Reported measurements

compound & method & formation enthalpy [kcal/mol] \\
\hline
As2O3 (cubic (octahedral)) & experiment & -149 \\
AsI3 & experiment & -14 \\
Hg2SO4 (291 K) & experiment & -176 \\
PbS (NaCl type, 298 K) & experiment & -22 \\
PbBr2 & experiment & -66 \\
Ca5Si2O7(CO3)2 (tilleyite) & experiment & -1520 \\
MnO2 (crystalline, 298 K) & experiment & -124 \\
Na2Si2O5 (β, form stable up to 951 K, 298 K) & experiment & -590 \\
Na2SiO3(H2O)5 (298 K) & experiment & -720 \\
Ag2O2 (298 K) & experiment & -5.8 \\
Sm2O3 (298 K) & experiment & -438 \\
Ni3S2 (298 K) & experiment & -48 \\
Cd(CN)2 (298 K) & experiment & 39 \\
Lu2O3 & experiment & -449 \\
NbF5 (298 K) & experiment & -432 \\
SO2(NH2)2 (298 K) & experiment & -129 \\